Values from experiment

By experiment, one obtains for NbS2Cl2 (monoclinic, to S1 site, for Nb-S) a bond length of 2.49 Å.